In the laboratory, GaAs (direct, high purity, 298 K) shows a band gap of 1.4 eV.
In the laboratory, FeSi (approximate, correlated semiconductor, low-temperature gap) shows a band gap of 0.043 eV.
In the laboratory, In0.33Sm3GeS7 (hexagonal) shows a band gap of 2.4 eV.
In the laboratory, Si (cubic) shows a band gap of 1.1 eV.
According to lab measurements, CsSb has a band gap of 0.6 eV.
In the laboratory, GaP (indirect, 0 K value, 0 K) shows a band gap of 2.3 eV.
According to lab measurements, Cs2Cd3Te4 (direct) has a band gap of 2.5 eV.
In the laboratory, EuS (Fm-3m, rocksalt, 298 K) shows a band gap of 1.6 eV.
In the laboratory, Si (amorphous, film, hydrogenated amorphous silicon (a-Si:H), 300 K) shows a band gap of 1.7 eV.
According to lab measurements, ZnS (cubic, 0 K value, 0 K) has a band gap of 3.9 eV.
According to lab measurements, TiO2 (P42/mnm, rutile, nominal reported gap) has a band gap of 3.1 eV.
According to lab measurements, Cu2O (series limit of yellow excitons, exciton absorption series, 4.2 K) has a band gap of 2.2 eV.